Laboratory data

## LiCu2BP2O8(OH)2 (orthorhombic)
Lab-measured results
unit cell: a = 5.319 Å, b = 7.935 Å, c = 17.464 Å

## Ba2(VO)(PO4)2
Lab-measured results
unit cell: a = 9.471 Å, b = 5.443 Å, c = 16.972 Å

## TiO2 (brookite)
Lab-measured results
unit cell: a = 9.181 Å, b = 5.455 Å, c = 5.142 Å

## Al2O3 (δ, tetragonal)
Lab-measured results
unit cell: a = 7.96 Å, c = 23.4 Å

## SmCo10SiC0.5 (I41/amd, BaCd11 type)
Lab-measured results
unit cell: a = 9.874 Å, c = 6.396 Å

## RbNiF3 (hexagonal, 298 K)
Lab-measured results
unit cell: a = 5.843 Å, c = 14.31 Å

## Nb3Te4 (P63/m, hexagonal)
Lab-measured results
unit cell: a = 10.671 Å, c = 3.647 Å

## Al(OH)3 (gibbsite, γ)
Lab-measured results
unit cell: a = 8.676 Å, b = 5.07 Å, c = 9.721 Å

## Tl2BaFe(NO2)6
Lab-measured results
unit cell: a = 10.55 Å

## (La0.20Sm0.20Dy0.21Er0.20Nd0.19)2O3 (powder, B-type (monoclinic, Sm2O3 type), laser melted, annealed 60 days, 298 K)
Lab-measured results
unit cell: a = 14.244 Å, b = 3.603 Å, c = 8.839 Å

## Al4Si4O10(OH)8 (metahalloysite)
Lab-measured results
unit cell: a = 5.15 Å, b = 8.9 Å, c = 7.57 Å

## Tl4CrI6 (powder, β, 4.2 K)
Lab-measured results
unit cell: a = 12.941 Å, b = 12.596 Å, c = 9.602 Å